composition	linear thermal expansion coefficient (measured) [10⁻⁶/K]
ZrB2 (ceramic, hexagonal, indicative value, 298 to 1273 K)	6.8
Fe (electrolytic iron, mean from 0 C, 273 to 473 K)	13
Ge (100 K)	2.4
Ca (Fm-3m, fcc, 200 K)	21
MnO	12
Bi2Sr2Ca2Cu3O10 (high-Tc phase, tetragonal, Pb-doped, nominal cation composition, along c, 298 to 1100 K)	29
Si (80 K)	-0.47
CsI (Pm-3m, B2, 303 to 348 K)	55
Cs0.89Fe3(Si3.08Fe0.90Al0.02)O10(OH)2 (Cs-tetra-ferri-annite, mean from room temperature, along a)	-0.4
SiO2 (quartz, mean across the alpha-beta transition, in the basal plane, 273 to 1003 K)	24
SrZrO3 (298 to 773 K)	8.8
Ni	13
BeO (ceramic, mean)	8.1
Ti2SC (211 MAX phase, along c)	8.8
LaS	12
Al2O3 (R-3c, ceramic, α (corundum), 99.5% alumina, 3.87 g/cm3, 298 to 673 K)	7.1
CuInSe2 (along c, 273 K)	7.9
Cu (typical value for pipe material)	17
BN (ceramic, pressed ceramic, specific gravity 2.09-2.18, along perpendicular to pressing direction, 298 to 1273 K)	0.46
LiF (at 273 or 293 K)	34
GaAs (cubic, 600 K)	6.7
Si3N4 (ceramic, commercial hot-pressed ceramic)	2.9
GaP (F-43m, sphalerite, 300 K)	5.3
Cu (mean, mostly over 0-100 C)	16